Experimental results

Measurements on C (powder, graphite, synthetic graphite KS-15) yield a density of 2.255 g/cm³.
By experiment, one obtains for Be (P63/mmc, α, hcp (A3), 293 K) a density of 1.846 g/cm³.
Measurements on P (white) yield a density of 1.83 g/cm³.
Measurements on ScC (hexagonal) yield a density of 3.577 g/cm³.